In the laboratory, AlSb (F-43m, zincblende, to Cmcm, on pressure increase, 298 K) shows a transition pressure of 7.8 GPa. According to lab measurements, Sr (kink in shock Hugoniot, second-order electronic transition, not structural, shock-heated) has a transition pressure of 33 GPa. According to lab measurements, Tm2O3 (Ia-3, cubic C-type, to monoclinic B-type, on compression, irreversible) has a transition pressure of 7 GPa. According to lab measurements, Ca (to Ca-II, 300 K) has a transition pressure of 19.5 GPa. According to lab measurements, CsMnO4 (I, to II, 473 K) has a transition pressure of 0.94 GPa. In the laboratory, NH4NO3 (solid, between phases II and III, 348.3 K) shows a transition pressure of 0.0392 GPa. According to lab measurements, Ge (P6/mmm, simple hexagonal, to dhcp, on compression, 298 K) has a transition pressure of 102 GPa. According to lab measurements, AlAs (F-43m, film, zincblende, on pressure increase, to undetermined structure) has a transition pressure of 12.4 GPa. In the laboratory, KBr (Fm-3m, rock-salt, to CsCl structure, approximate) shows a transition pressure of 1.9613 GPa. In the laboratory, FeI2 (insulator to metal (Mott) transition, electronic) shows a transition pressure of 21 GPa. In the laboratory, KHSO4 (between modifications I and IV, 474.7 K) shows a transition pressure of 0.1961 GPa. In the laboratory, GaPO4 (powder, low-cristobalite, to phase I', non-hydrostatic, increasing pressure, 298 K) shows a transition pressure of 1.6 GPa. According to lab measurements, AgNO3 (I-II phase boundary, 391.9 K) has a transition pressure of 0.49 GPa. In the laboratory, CdGa2S4 (I-4, defect chalcopyrite, to defect cubic NaCl-type structure) shows a transition pressure of 17 GPa. In the laboratory, PbS (Fm-3m, B1, to orthorhombic GeS type (B16), Pnma) shows a transition pressure of 2.5 GPa. According to lab measurements, RhAs3 (Im-3, skutterudite, onset of irreversible isosymmetric self-insertion of pnicogen into voids) has a transition pressure of 35 GPa. In the laboratory, GaAs (F-43m, zincblende, to GaAs-II (Cmcm), thermodynamic transition from increase and decrease, 300 K) shows a transition pressure of 12 GPa. According to lab measurements, Cs (γ (tI4), to δ) has a transition pressure of 10 GPa. According to lab measurements, Dy (hR9, to hP4) has a transition pressure of 17 GPa. According to lab measurements, MgSiO3 (R-3, ilmenite, to perovskite, at 760 C, 1033 K) has a transition pressure of 24 GPa. According to lab measurements, NiCoFeCrMn (Fm-3m, fcc, to hcp, approximate, sluggish) has a transition pressure of 13 GPa. In the laboratory, Hg (tI2, to mC6, 298 K) shows a transition pressure of 12 GPa. According to lab measurements, CsMnO4 (between modifications II and III, 373 K) has a transition pressure of 3.8736 GPa. In the laboratory, Pb (on increasing pressure, 298 K) shows a transition pressure of 13.4 GPa. In the laboratory, SiO2 (P42/mnm, stishovite, to orthorhombic Pnnm structure; from intersection of linear fits to squared soft-mode frequency) shows a transition pressure of 51.6 GPa. In the laboratory, InSb (F-43m, zincblende, to orthorhombic P4 (InSb IV), increasing pressure) shows a transition pressure of 3 GPa. According to lab measurements, ZnTe (high-pressure phase I, to second high-pressure phase, not rock salt) has a transition pressure of 13 GPa. In the laboratory, InSe (monoclinic (InSe-II), to tetragonal Hg2Cl2-like I4/mmm (InSe-IV), second order) shows a transition pressure of 19 GPa. According to lab measurements, Ca0.99Mg0.92Fe0.08Mn0.01(CO3)2 (R-3, dolomite, to dolomite II) has a transition pressure of 17 GPa. In the laboratory, ZrSiO4 (I41/amd, zircon, to reidite, onset on compression, 298 K) shows a transition pressure of 20 GPa. According to lab measurements, KBr (powder, low-pressure phase, to high-pressure phase, on compression, hydrostatic) has a transition pressure of 2.12 GPa. According to lab measurements, HoDyYGdTb (dhcp, to dfcc, on compression) has a transition pressure of 40.2 GPa.